Laboratory data

In the laboratory, K0.99Li0.01Ta0.62Nb0.38O3 (perovskite) shows a ferroelectric Curie temperature of -3 °C. According to lab measurements, Ba4SrSmTi3V7O30 (ceramic, dielectric, at 100 kHz) has a ferroelectric Curie temperature of 432 °C. In the laboratory, Bi0.62Pb0.38Mg0.31Ti0.69O3 (ceramic, sintered at 1075 C) shows a ferroelectric Curie temperature of 447 °C. According to lab measurements, Bi0.5Na0.5TiO3 (film, permittivity peak at 100 kHz, sol-gel film) has a ferroelectric Curie temperature of 330 °C. In the laboratory, Ba0.68Sr0.32TiO3 (approximate value) shows a ferroelectric Curie temperature of 5 °C. According to lab measurements, Nd2(MoO4)3 has a ferroelectric Curie temperature of 225 °C. According to lab measurements, LiTaO3 (R3c, lithium niobate type) has a ferroelectric Curie temperature of 620 °C. In the laboratory, Na0.5Bi2.5Nb1.9W0.1O9 (ceramic, bismuth layer-structured, W-doped) shows a ferroelectric Curie temperature of 760 °C. According to lab measurements, NaNO2 (first-order transition) has a ferroelectric Curie temperature of 163 °C. According to lab measurements, BaBi6Ti3Nb2O21 (ceramic, 2-3 intergrowth Aurivillius, relaxor, permittivity maximum at 100 kHz, approximate) has a ferroelectric Curie temperature of 636 °C. According to lab measurements, BaTiO3 (cubic to tetragonal, on cooling) has a ferroelectric Curie temperature of 119 °C. According to lab measurements, BaTiO3 (perovskite, approximate, first-order ferroelectric-paraelectric transition) has a ferroelectric Curie temperature of 130 °C.